{"formula": "InP (F-43m, zincblende, 298 K)", "source": "lab-measured", "band gap [eV]": 1.25}